Measurements on Ni2O3(H2O)6 (1s, oxide component, for O) yield a core-level binding energy of 529.3 eV.

By experiment, one obtains for Se (3d5/2, from valence band top, for Se) a core-level binding energy of 54.6 eV.

By experiment, one obtains for Cu2ZnSn(S0.3Se0.7)4 (2p1/2, for Cu) a core-level binding energy of 952.9 eV.

By experiment, one obtains for CsCl (3d5/2, for Cs) a core-level binding energy of 723.4 eV.

By experiment, one obtains for Cu2O (2p1/2, for Cu) a core-level binding energy of 952.7 eV.

Measurements on C (graphite, 1s, for C) yield a core-level binding energy of 284.2 eV.

By experiment, one obtains for Tl (5p3/2, for Tl) a core-level binding energy of 73 eV.

Measurements on ReO2 (film, 4f7/2, fitted component at annealed Cu(Re)/SiO2 interface, for Re) yield a core-level binding energy of 42.1 eV.

By experiment, one obtains for Pd0.402Ag0.598 (3d3/2, for Pd) a core-level binding energy of 340.1 eV.

By experiment, one obtains for Ta (film, 4f, metallic Ta in Ta/Ta2O5 bilayer, for Ta) a core-level binding energy of 22 eV.

Measurements on SrTi0.9Fe0.1O3 (film, perovskite, 2p3/2, component assigned to possible Fe4+, nominal composition, for Fe) yield a core-level binding energy of 711.6 eV.

By experiment, one obtains for Al2O3 (α, Al 2p, for Al) a core-level binding energy of 73.9 eV.

Measurements on Ir (N5, for Ir) yield a core-level binding energy of 295 eV.

By experiment, one obtains for Ti (2p1/2, for Ti) a core-level binding energy of 460.8 eV.

Measurements on CsPbBr3 (film, orthorhombic, 3d3/2, for Br) yield a core-level binding energy of 68.96 eV.

Measurements on CoO (film, 2p3/2, C 1s at 284.6 eV, 0.6 nm layer at MgO/Co interface, for Co) yield a core-level binding energy of 780 eV.

By experiment, one obtains for Ca (3s, for Ca) a core-level binding energy of 44.4 eV.

By experiment, one obtains for Zn (3s, for Zn) a core-level binding energy of 139.6 eV.

Measurements on CsI (3d3/2, for I) yield a core-level binding energy of 632.4 eV.

By experiment, one obtains for InP (3d5/2, substrate component, n-type, thiourea/ammonia-treated surface, for In) a core-level binding energy of 444.5 eV.

By experiment, one obtains for CdS (film, 3d5/2, as-deposited chemical bath film, C 1s at 284.8 eV, for Cd) a core-level binding energy of 405.1 eV.

By experiment, one obtains for Cu (2p3/2, monochromatic Al K-alpha, calibration reference value, for Cu) a core-level binding energy of 932.62 eV.

By experiment, one obtains for Ni(OH)2 (2p1/2, for Ni) a core-level binding energy of 873.6 eV.

By experiment, one obtains for K2ReCl6 (4f7/2, for Re) a core-level binding energy of 44.2 eV.

By experiment, one obtains for GaN (3d, for Ga) a core-level binding energy of 19.54 eV.

Measurements on MnO (Mn 2p3/2, for Mn) yield a core-level binding energy of 641.1 eV.

By experiment, one obtains for Pr (3p3/2, for Pr) a core-level binding energy of 1242 eV.

By experiment, one obtains for B(OH)3 (O 1s, average of database entries, for O) a core-level binding energy of 533.4 eV.

By experiment, one obtains for Cu (3p, Al K-alpha source, for Cu) a core-level binding energy of 75.14 eV.

By experiment, one obtains for Ce (polycrystal, 3d3/2, for Ce) a core-level binding energy of 901.7 eV.

By experiment, one obtains for K (2p3/2, relative to vacuum level, for K) a core-level binding energy of 296 eV.

By experiment, one obtains for Au (4f7/2, sputter cleaned, for Au) a core-level binding energy of 83.8 eV.